Laboratory data

formula	static permittivity (measured)
GaAs	13.13
Ba3MgTa2O9 (ceramic, perovskite, microwave frequency, reverse microemulsion route)	25.2
LiTaO3 (small-signal, along c, 298 K)	45
Y3Fe5O12 (ceramic, garnet)	15
CaLa4Ti5O17 (ceramic, microwave, at 3.67 GHz)	55.2
Mg2TiO4 (ceramic, at microwave frequency)	14.51
TiO2 (I41/amd, anatase, along a)	45.1
Na0.91Bi0.09Nb0.91Zn0.045Ti0.045O3 (ceramic)	1070